Experimental results

Bi4Si3O12 (I-43d, eulytite) | experimental | unit cell a = 10.27 Å
CoAsS (cobaltite, NiSbS type) | experimental | unit cell a = 5.6 Å